Laboratory data

Sr8Ga16Ge30 (clathrate, diffraction) | measured | Debye temperature 271 K
Si (approximate value) | measured | Debye temperature 640 K
CsI (approximate high-temperature limit, calorimetric) | measured | Debye temperature 101 K
Se (limit T to 0 K, calorimetric) | measured | Debye temperature 152 K
CaF2 (calorimetric) | measured | Debye temperature 475 K
Pt (from elastic constants, elastic) | measured | Debye temperature 226 K
Fe (calorimetric, 32 to 95 K) | measured | Debye temperature 453 K
NaCl (mostly from low-temperature calorimetry) | measured | Debye temperature 308 K
Nb0.75Zr0.25 (polycrystal, arc-melted, annealed at 1000 C, calorimetric) | measured | Debye temperature 215 K
Ag (calorimetric, 0 to 4.25 K) | measured | Debye temperature 225.3 K
Mn2SiO4 (derived from measured elastic moduli at T, elastic, 400 K) | measured | Debye temperature 530 K
Sn24P19.3I8 (clathrate-I, framework Debye term, fitted with two additional Einstein terms for guest atoms, calorimetric) | measured | Debye temperature 265 K
C (graphite, approximate) | measured | Debye temperature 770 K
K (elastic) | measured | Debye temperature 98 K
In (at T about half the Debye temperature, calorimetric) | measured | Debye temperature 140 K
Ti (from specific heat near T = half the Debye temperature, calorimetric) | measured | Debye temperature 355 K
Bi (low-temperature limit, T to 0 K, calorimetric) | measured | Debye temperature 119 K
Zn (Debye fit, deviations expected at low temperature, calorimetric) | measured | Debye temperature 235 K
NaI (limit at 0 K, calorimetric) | measured | Debye temperature 163.2 K
Au (fit where heat capacity is half the Dulong-Petit value, calorimetric) | measured | Debye temperature 170 K
W (limit at 0 K, elastic) | measured | Debye temperature 384.3 K
CdS (P63mc, wurtzite) | measured | Debye temperature 220 K
LiF (extrapolated to 0 K, calorimetric, 0 K) | measured | Debye temperature 737 K
Sb2Te3 (R-3m, trigonal) | measured | Debye temperature 160 K
Sn (polycrystal) | measured | Debye temperature 150 K
CaF2 (representative value) | measured | Debye temperature 474 K
Pb (fcc) | measured | Debye temperature 86 K
Pd77.5Si16.5Cu6 (amorphous, metallic glass, calorimetric) | measured | Debye temperature 252 K
Cs2S2O6 (hexagonal, Hill average, from room-temperature elastic constants, elastic, 293 K) | measured | Debye temperature 180.2 K
CsCl (Pm-3m, CsCl type, diffraction, 298 K) | measured | Debye temperature 148 K
LaNi2Cu3 (polycrystal, Haucke compound, calorimetric) | measured | Debye temperature 322.9 K
Pb | measured | Debye temperature 105 K